KI (square of refractive index, labelled sodium D line) was studied experimentally, and its electronic permittivity equals 2.69.

ZnO (P63mc, wurtzite, along c) was studied experimentally, and its electronic permittivity equals 3.72.

As measured, SiC (298 K) is found to have an electronic permittivity of 6.65.

CsI (Pm-3m, CsCl type) was studied experimentally, and its electronic permittivity equals 3.03.